Laboratory data

[measured] KC8 (stage 1, prepared from grafoil): superconducting temperature = 0.125 K
[measured] YMo6S7 (upper end of transition, lower end 2.42 K): superconducting temperature = 2.66 K
[measured] UCo (CsCl type): superconducting temperature = 1.7 K
[measured] Mo80P10B10 (amorphous): superconducting temperature = 9 K
[measured] TlBa2CaCu2O7 (polycrystal, Tl1212, tetragonal, Ar-annealed, optimally doped, nominal oxygen content): superconducting temperature = 100 K
[measured] DyBa2Cu3O7 (ceramic, intragrain, after annealing in 250 bar oxygen, oxygen content 7-delta): superconducting temperature = 92.3 K
[measured] YBa2Cu3O7 (orthorhombic 123): superconducting temperature = 90 K
[measured] La1.85Sr0.15CuO4 (ceramic): superconducting temperature = 35 K
[measured] Ti0.9Ir0.1 (bcc, homogenized at 1400 C): superconducting temperature = 4 K
[measured] TlBa2Ca2Cu3O9 (P4/mmm, film, Tl-1223, onset, approximate): superconducting temperature = 115 K
[measured] GdBa2Cu3O7 (film, nominally fully oxygenated (O7-δ), 500 nm film on LaAlO3, broad transition width 7.0 K): superconducting temperature = 91.1 K
[measured] Ba0.6K0.4BiO3 (approximate value): superconducting temperature = 31 K
[measured] Ge2La (distorted orthorhombic): superconducting temperature = 1.49 K
[measured] La1.85Sr0.15Cu0.975Ni0.025O4 (tetragonal): superconducting temperature = 21 K
[measured] Mo6PrSe8: superconducting temperature = 9.2 K
[measured] HgCaBa2Cu2O6 (nominal oxygen content, optimum Tc): superconducting temperature = 127 K
[measured] ErPd2Sn: superconducting temperature = 1.17 K
[measured] Pr2Ba4Cu7O15 (polycrystal, oxygen-deficient (15-delta, delta unstated), reduced in argon at 923 K, onset, approximate): superconducting temperature = 10 K
[measured] Rb3C60 (fcc): superconducting temperature = 30 K
[measured] LaRhSi3: superconducting temperature = 2.3 K
[measured] Al5Nb34Ti25V5Zr31 (bcc): superconducting temperature = 6.18 K
[measured] BSr2Ca3Cu4O11 (B-1234, highest reported, optimized doping, nominal oxygen content): superconducting temperature = 110 K
[measured] Nb3Al (polycrystal): superconducting temperature = 17.6 K